Experimental results

Al (film, at 600 nm, freshly evaporated mirror coating) by measurement -> reflectance 91.1 %